## Cu (polycrystal, rolled and annealed foil, typical)
Measured results
linear thermal expansion coefficient: 16.6 10⁻⁶/K

## KAl2(AlSi3O10)(OH)2 (muscovite, along b, 293 to 1073 K)
Measured results
linear thermal expansion coefficient: 11.1 10⁻⁶/K

## Os (in the basal plane, 300 K)
Measured results
linear thermal expansion coefficient: 3.97 10⁻⁶/K

## Cr2O3 (hexagonal)
Measured results
linear thermal expansion coefficient: 5.4 10⁻⁶/K

## NaI (Fm-3m, NaCl structure, 300 K)
Measured results
linear thermal expansion coefficient: 45 10⁻⁶/K

## Nb (mean coefficient, 278 K)
Measured results
linear thermal expansion coefficient: 7.2 10⁻⁶/K

## Ca (Fm-3m, face centered cubic, 293 K)
Measured results
linear thermal expansion coefficient: 22.3 10⁻⁶/K

## CaCrSn(PO4)3 (R-3c, powder, NZP type, along c, 298 to 1073 K)
Measured results
linear thermal expansion coefficient: 9.74 10⁻⁶/K

## LiGd(MoO4)2 (I41/a, scheelite, along c, 473 to 873 K)
Measured results
linear thermal expansion coefficient: 10.7 10⁻⁶/K

## Al2O3
Measured results
linear thermal expansion coefficient: 5.3 10⁻⁶/K

## Cs8Zn4Sn42 (powder, clathrate type I, 120 to 300 K)
Measured results
linear thermal expansion coefficient: 10.96 10⁻⁶/K

## Pt0.826Rh0.174 (293 to 373 K)
Measured results
linear thermal expansion coefficient: 9 10⁻⁶/K

## Zn2SiO4 (ceramic, 293 to 1273 K)
Measured results
linear thermal expansion coefficient: 3.2 10⁻⁶/K

## ZnS (hexagonal, in the basal plane, 573 to 1173 K)
Measured results
linear thermal expansion coefficient: 7.8 10⁻⁶/K

## Al2O3 (ceramic, commercial cutting grade, 293 to 673 K)
Measured results
linear thermal expansion coefficient: 8.2 10⁻⁶/K

## Eu2O3 (Ia-3, C-type rare earth, common value for Eu2O3 and Sc2O3, 298 to 701 K)
Measured results
linear thermal expansion coefficient: 8.5 10⁻⁶/K